{"formula": "CaAs3 (P-1, CaP3 type, average, for As-As)", "source": "measured", "bond length [Å]": 2.45}
{"formula": "CsCl (β, NaCl type, for Cs-Cl)", "source": "measured", "bond length [Å]": 3.52}